Values from experiment

Ca2Ba(SiO3)3 (at 589 nm, middle principal value) by measurement -> refractive index 1.681
Pt(NH3)2(NO2)2BrCl (isomer with NH3 trans to NH3, greatest principal value) by measurement -> refractive index 1.95
V (at 633 nm) by measurement -> refractive index 3.57
K2Mg(CO3)2(H2O)4 (at 589 nm, baylissite) by measurement -> refractive index 1.485
Zn3(AsO4)2(H2O)8 (C2/m, at 589 nm, koettigite, middle principal value) by measurement -> refractive index 1.638
Ca2V6O17(H2O)11 (at 589 nm, pascoite, least principal value) by measurement -> refractive index 1.775
Zn4(OH)6SO4(H2O)5 (at 589 nm, least principal value) by measurement -> refractive index 1.532
InSb (high-frequency optical limit) by measurement -> refractive index 3.96
SiO2 (at 589 nm, coesite, middle principal value) by measurement -> refractive index 1.595
CaAl3(PO4)2(OH)5(H2O) (at 589 nm, triclinic dimorph of crandallite, middle principal value) by measurement -> refractive index 1.608
As2Se3 (amorphous, at 10000 nm, 298 K) by measurement -> refractive index 2.7781
AlO(OH) (at 589 nm, greatest principal value) by measurement -> refractive index 1.75